composition & method & static permittivity \\
\hline
KAl3Si3O10(OH)2 (muscovite, at 1 MHz, approximate, natural mica) & experiment & 7 \\
SrTiO3 (film, perovskite, 53 nm thick film) & experiment & 230 \\
Pb(Zn0.3183Nb0.6367)Ti0.045O3 (constant strain (clamped), along a) & experiment & 2975 \\
Ge (pure, at 9 GHz, 4.2 K) & experiment & 16 \\
ZnGeP2 (in the basal plane, 300 K) & experiment & 12 \\
GeO2 (film, thermally grown on Ge) & experiment & 4.5 \\
Mg2Al4Si5O18 (ceramic, cordierite, microwave frequency) & experiment & 6 \\
Zn2Ti0.2Zr0.8O4 (β) & experiment & 25 \\
K0.5Na0.5NbO3 (ceramic, hot pressed, 99.78% dense) & experiment & 470 \\
Al2O3 (alumina) & experiment & 9.5 \\
CsAl(SO4)2(H2O)12 (20 Hz to 20 kHz, 298 K) & experiment & 5 \\
BaTiO3 (tetragonal, constant stress, [111]-poled multidomain, 40 um domains, along [111], 298 K) & experiment & 2185 \\
InP (F-43m, zincblende) & experiment & 12.29 \\
NaCl (long-wave electrical value) & experiment & 5.82 \\
La6MgTi4O18 (ceramic, microwave frequency) & experiment & 36.3 \\
Co4Nb2O9 (ceramic, ordered corundum-type, at microwave frequencies) & experiment & 16.4 \\